Experimental results

- Ba0.5Sr0.5Fe10.8Zn0.6Ti0.6O19 (powder, minor secondary phase present): Curie temperature (measured) 340 °C
- Mn4N (perovskite): Curie temperature (measured) 465 °C